Experimental results

GdCoAl | measured | Curie temperature 116 K
MnCr2O4 (Fd-3m, spinel, collinear ferrimagnetic ordering; spiral below 20 K) | measured | Curie temperature 50 K
La0.822Ca0.096K0.043Mn0.974O3 | measured | Curie temperature 265 K
Dy (ferromagnet to helical antiferromagnet transition) | measured | Curie temperature 85 K
La(Fe0.94Co0.06)11.9Si1.1 (Fm-3c, NaZn13 type) | measured | Curie temperature 274 K
NiMnSb | measured | Curie temperature 730 K
Sm0.09Ca0.91MnO3 (polycrystal, bulk sample, approximate, phase-separated magnetic state) | measured | Curie temperature 107 K
La0.7Sr0.3Mn0.95Cu0.05O3 (R-3c, rhombohedral) | measured | Curie temperature 365 K
La0.4Eu0.3Sr0.3MnO3 | measured | Curie temperature 228 K
CoPt3 (Pm-3m, Cu3Au type (L1_2), atomically ordered, approximate) | measured | Curie temperature 290 K
La0.7Ca0.3MnO3 (approximate) | measured | Curie temperature 230 K
Fe5C2 | measured | Curie temperature 521 K
DyTiFe11 | measured | Curie temperature 539 K
CuV0.75Cr1.25S4 | measured | Curie temperature 46 K
ErCo12B6 | measured | Curie temperature 145.1 K
Ba8Mn2Ge44 (Pm-3n, type-I clathrate, onset of spontaneous magnetisation at 20 G) | measured | Curie temperature 10 K
Fe17Y2 | measured | Curie temperature 301 K
Er0.20Tb0.80 | measured | Curie temperature 150 K
La0.7Ca0.3MnO3 (film, epitaxial film, BaTiO3 substrate compressed by 1%) | measured | Curie temperature 160 K
Bi0.9Sm0.1MnO3 | measured | Curie temperature 140 K
Sn0.95Co0.05O2 (film, dilute magnetic oxide thin film) | measured | Curie temperature 650 K
Fe2MgO4 | measured | Curie temperature 653 K
YFe10Si2 (I4/mmm, ThMn12 type) | measured | Curie temperature 530 K
Fe76Pd4B20 (amorphous, melt-spun metallic glass) | measured | Curie temperature 753 K
Co2Cr0.6Fe0.4Al (Fm-3m, polycrystal, L2_1) | measured | Curie temperature 665 K
Ni40Co10Mn33Al17 (austenite (Heusler parent phase), Curie point of the austenite parent phase) | measured | Curie temperature 430 K
Ni2MnGa | measured | Curie temperature 365 K
Al0.30Fe1.70O3 (ε) | measured | Curie temperature 466 K
CrTi3S6 | measured | Curie temperature 15 K
Pt0.571Ni0.429 | measured | Curie temperature 23 K
Ni0.8Zn0.2Fe2O4 (Fd-3m, spinel) | measured | Curie temperature 761 K
La0.8Ca0.2MnO3 (approximate) | measured | Curie temperature 200 K